Values from experiment

- KAl3Si3O10(OH)2 (muscovite, relative to metallic iron; Fe3+ impurity, cis octahedral site, for Fe, 78 K): isomer shift (experimental) 0.465 mm/s
- Eu2FeNbO6 (powder, vs EuF3, for Eu, 298 K): isomer shift (experimental) 0.788 mm/s
- Ca2Fe1.7Mn0.3Si5O14(OH) (babingtonite, relative to Fe; octahedral Fe2+, for Fe, 298 K): isomer shift (experimental) 1.2 mm/s
- (NH4)2FeF5(H2O) (powder, relative to iron metal at RT, for Fe, 77 K): isomer shift (experimental) 0.526 mm/s
- (NH4)2FeF5 (β, relative to metallic iron at 300 K, average value, for Fe, 77 K): isomer shift (experimental) 0.476 mm/s
- K3Fe(CN)6 (against iron in stainless steel, for Fe): isomer shift (experimental) -0.05 mm/s
- Ni0.53Fe2.43O4 (spinel, against Fe metal; Fe2+ sextet, site not settled, for Fe, 285 K): isomer shift (experimental) 0.55 mm/s
- YCo12B6 (relative to alpha-Fe foil, 18h site, h1 subspectrum, 0.5 wt% 57Fe, low temperature, for Fe): isomer shift (experimental) 0.2 mm/s
- SrFeO3 (perovskite, relative to Fe foil, high-spin Fe4+, for Fe, 300 K): isomer shift (experimental) 0.05 mm/s
- AuCN (relative to 197Pt/Pt source, for Au, 4.2 K): isomer shift (experimental) 2.37 mm/s
- Gd2O3 (monoclinic, second of three Gd sites, relative to 155Eu/154SmPd3 source at 12 K, for Gd, 12 K): isomer shift (experimental) 0.46 mm/s
- KI (relative to I in ZnTe, 127I, for I, 4.2 K): isomer shift (experimental) 0.14 mm/s
- ICl (against ZnTe, 127I scale, for I): isomer shift (experimental) -0.62 mm/s
- ICN (129I, relative to ZnTe, for I, 100 K): isomer shift (experimental) 1.19 mm/s
- Fe(Fe(CN)6) (Berlin Green, relative to bcc Fe; low-spin Fe(III) site bonded to C, for Fe): isomer shift (experimental) -0.168 mm/s
- Ba0.2La0.8CoO3 (relative to Fe metal; high-energy line, high-spin trivalent site, for Fe, 407 K): isomer shift (experimental) 0.39 mm/s
- KNpO2CO3 (relative to NpO2, for Np, 4.2 K): isomer shift (experimental) -12 mm/s
- Mg0.914Fe0.076Al1.999O4 (Fd-3m, spinel, vs room-temperature alpha-iron; tetrahedral Fe2+, minor doublet; natural, unannealed, for Fe, 295 K): isomer shift (experimental) 0.79 mm/s
- Fe3O4 (magnetite, B-site, relative to stainless steel, for Fe, 300 K): isomer shift (experimental) 0.8 mm/s
- FeN0.102 (Fm-3m, austenite, vs alpha-Fe at room temperature; Fe with two nearest N and N in second shell (ordered-model fit), for Fe): isomer shift (experimental) 0.29 mm/s
- Sb2Te3 (relative to SnO2 (or CaSnO3) source, source also at 80 K, for Sb, 80 K): isomer shift (experimental) -15.3 mm/s
- Sn (β, 119Sn, against BaSnO3 at 300 K, for Sn): isomer shift (experimental) 2.555 mm/s
- Ti (relative to alpha-Fe; dilute 57Fe source atoms in this host, sign converted to absorber convention, for Fe, 298 K): isomer shift (experimental) -0.108 mm/s
- FeN0.099 (austenite (fcc), vs α-Fe at RT; Fe with 1 N neighbour; random-structure fit, for Fe): isomer shift (experimental) 0.08 mm/s
- SbSI (relative to BaSnO3 source, for Sb, 4.2 K): isomer shift (experimental) -14.8 mm/s
- Sn(SO4)2 (relative to grey Sn, for Sn): isomer shift (experimental) -1.95 mm/s
- Fe2O3 (hematite, relative to alpha-Fe, for Fe, 298 K): isomer shift (experimental) 0.38 mm/s
- KNpO2CO3 (237Np, against NpO2, for Np, 4.2 K): isomer shift (experimental) -12 mm/s
- CeIr2 (against V(Os) source, for Ir): isomer shift (experimental) 0.91 mm/s
- Eu3Ti2O7 (relative to Sm2O3; component with large quadrupole interaction, for Eu, 2.3 K): isomer shift (experimental) -12.6 mm/s
- Fe2.31Mg0.18Mn0.07Ca0.07Al1.96Si3.25O12 (Ia-3d, powder, almandine garnet, against alpha-Fe; Fe2+ in dodecahedral 24c site; natural crystal, for Fe, 298 K): isomer shift (experimental) 1.29 mm/s
- Mn2Sb2O7 (pyrochlore, relative to SnO2 (121Sn source), for Sb, 4.2 K): isomer shift (experimental) 0 mm/s